Sm (α, value at 0 K, elastic) | measured | Debye temperature 169 K
Ta (elastic, 0 K) | measured | Debye temperature 262 K
Be (from low-temperature heat capacity, calorimetric) | measured | Debye temperature 1440 K
Cu3Au (ordered, calorimetric) | measured | Debye temperature 285 K
Pd (Debye fit to heat capacity where Cv is about half the Dulong-Petit value, calorimetric) | measured | Debye temperature 275 K
Fe (Im-3m, α, from room-temperature sound velocities, elastic) | measured | Debye temperature 473 K
Al (elastic) | measured | Debye temperature 418 K
MgO (elastic, 298 K) | measured | Debye temperature 942 K
Re (hexagonal) | measured | Debye temperature 275 K
Al (Fm-3m, fcc, calorimetric) | measured | Debye temperature 380 K
ZnS | measured | Debye temperature 349 K
Au (fitted to heat capacity near half the Dulong-Petit value, calorimetric) | measured | Debye temperature 170 K
Si (from data near half the Debye temperature, calorimetric) | measured | Debye temperature 635 K
Hg (rhombohedral) | measured | Debye temperature 69 K
Co (Debye fit where heat capacity is half the Dulong-Petit value, calorimetric) | measured | Debye temperature 385 K
Mo2C (α-Mo2C, orthorhombic, carbon ordered, calorimetric) | measured | Debye temperature 473 K
Cs (Im-3m, bcc, 0 K) | measured | Debye temperature 40 K
ZnS (low-temperature limit, calorimetric) | measured | Debye temperature 315 K
Sr (fcc) | measured | Debye temperature 148 K
InSb (calorimetric) | measured | Debye temperature 206 K
BaF2 (Fm-3m, CaF2 type, calorimetric) | measured | Debye temperature 360 K
Hf2InC (211 MAX phase, calorimetric) | measured | Debye temperature 330 K
Ba8Cu5Si41 (type-I clathrate, diffraction) | measured | Debye temperature 420 K
NiMnSb (bulk value) | measured | Debye temperature 312 K
Xe (solid, limit T to 0 K, calorimetric) | measured | Debye temperature 64 K
Cu (zero-temperature limit, elastic) | measured | Debye temperature 345.3 K
Re (hcp, calorimetric, 0 K) | measured | Debye temperature 429 K
Ne (solid, from liquid-helium-range heat capacity, calorimetric) | measured | Debye temperature 75 K
KCl (from low-temperature heat capacity at T, calorimetric, 3 K) | measured | Debye temperature 227 K
B | measured | Debye temperature 1050 K
Pr (from heat capacity near T = half theta, calorimetric) | measured | Debye temperature 120 K
Sr (resistivity) | measured | Debye temperature 171 K